{"formula": "Na5Al3F14 (chiolite, 298 K)", "source": "experimental", "density [g/cm³]": 3}
{"formula": "Cu (fcc, calculated from X-ray data)", "source": "experimental", "density [g/cm³]": 8.95}
{"formula": "CuO (specific gravity, 293 K)", "source": "experimental", "density [g/cm³]": 6.4}
{"formula": "Sr2SnS4 (orthorhombic, calculated from X-ray cell)", "source": "experimental", "density [g/cm³]": 3.76}
{"formula": "NbC", "source": "experimental", "density [g/cm³]": 7.79}
{"formula": "PbZn(VO4)(OH) (descloizite, specific gravity of mineral)", "source": "experimental", "density [g/cm³]": 6.2}
{"formula": "Ga0.5In1.5Se3 (β-In2Se3 type)", "source": "experimental", "density [g/cm³]": 5.42}
{"formula": "CuGaGeS4 (tetragonal, directly measured)", "source": "experimental", "density [g/cm³]": 3.83}
{"formula": "ZrC (300 K)", "source": "experimental", "density [g/cm³]": 6.4}
{"formula": "V", "source": "experimental", "density [g/cm³]": 6.025}
{"formula": "Cu8Bi12S22 (C2/m, hodrushite, X-ray density)", "source": "experimental", "density [g/cm³]": 6.45}
{"formula": "Co79.7P20.3 (amorphous)", "source": "experimental", "density [g/cm³]": 7.94}
{"formula": "Al2SiO5 (sillimanite, specific gravity of mineral)", "source": "experimental", "density [g/cm³]": 3.24}
{"formula": "InVTe2O8 (P21/c, X-ray density)", "source": "experimental", "density [g/cm³]": 5.391}
{"formula": "NaNO3 (nitratine)", "source": "experimental", "density [g/cm³]": 2.27}
{"formula": "KF (220 K)", "source": "experimental", "density [g/cm³]": 2.5427}
{"formula": "Cu3AsS4 (enargite, natural mineral, specific gravity)", "source": "experimental", "density [g/cm³]": 4.4}
{"formula": "SO2 (82 K)", "source": "experimental", "density [g/cm³]": 1.928}
{"formula": "H6TeO6 (monoclinic, 298 K)", "source": "experimental", "density [g/cm³]": 3.07}
{"formula": "CoSO4(H2O)7 (288 K)", "source": "experimental", "density [g/cm³]": 1.918}
{"formula": "C (diamond (bort))", "source": "experimental", "density [g/cm³]": 3.5}
{"formula": "CuMnO2 (crednerite)", "source": "experimental", "density [g/cm³]": 5.3}
{"formula": "Pb5SO8 (monoclinic, calculated from X-ray cell)", "source": "experimental", "density [g/cm³]": 8.095}
{"formula": "AgCl (cubic)", "source": "experimental", "density [g/cm³]": 5.59}